Values from experiment

compound, source, unit cell
ZrI3 (β-TiCl3 type), experimental, c = 6.67 Å
"HfP2O7 (Pa-3, cubic)", experimental, a = 24.63 Å